composition & method & melting point [°C] \\
\hline
Fe0.947O (wustite) & experiment & 1377 \\
RbUCl5 & experiment & 376 \\
Tl4PbTe3 (congruent) & experiment & 607 \\
Lu2SiO5 (C2/c, Ce-doped) & experiment & 2150 \\
HfBr4 (under elevated pressure) & experiment & 420 \\
S & experiment & 119.3 \\
Fe2B (I4/mcm, CuAl2 type (C16), incongruent, peritectic) & experiment & 1407 \\
W & experiment & 3440 \\
Pt0.552Rh0.448 (thermocouple alloy, 30 wt% Rh) & experiment & 1910 \\
PdBr2 & experiment & 717 \\
Na2BeCl4 (incongruent) & experiment & 315 \\
Se & experiment & 221.18 \\
KAlSi3O8 & experiment & 1180 \\
ZrC & experiment & 3445 \\
Ca2MgSi2O7 & experiment & 1454 \\
Cr3Si & experiment & 1750 \\
Dy (β) & experiment & 1411 \\
Pb4(BO3)2SO4 (monoclinic, congruent, approximate) & experiment & 689 \\
YbF3 (Pnma, YF3 type) & experiment & 1157 \\
P (molecular solid) & experiment & 44.1 \\
Se (γ (metallic)) & experiment & 220 \\
SO2F2 & experiment & -135.8 \\
ZrO2 (rounded to nearest 100 °C) & experiment & 2700 \\
Ca3Ti2O7 (incongruent, peritectic decomposition to CaTiO3, approximate) & experiment & 1740 \\
CdSiO3 (orthorhombic) & experiment & 1240 \\
Nb (rounded to nearest 10 C) & experiment & 2470 \\
Pb5Bi6Se14 (incongruent) & experiment & 720 \\
Pd2.8S (incongruent) & experiment & 635 \\
Mg3Hg (incongruent, approximate) & experiment & 508 \\
Al2O3 (hexagonal) & experiment & 2030 \\
DySnSe2 (orthorhombic, incongruent) & experiment & 855 \\
Mn & experiment & 1242 \\